Reported measurements

composition	static permittivity (experimental)
Ca(Y0.5Ta0.5)O3 (ceramic, perovskite, microwave frequency)	27
Al2O3 (R-3c, α (sapphire), in the basal plane)	9.39
Al2O3 (R-3c, ceramic, α, at 1 MHz, 99.9% pure, grain size 1-6 um, 298 K)	9.8
KNbO3 (epsilon33, clamped, along c)	24
ZrO2 (film, orthorhombic, sputtered on Si, annealed in air at 1073 K, interfacial layer present)	24.5
C (Fd-3m, polycrystal, diamond)	5.2
SiO2 (amorphous, fused quartz, at 1 GHz)	3.8
Si (intrinsic)	12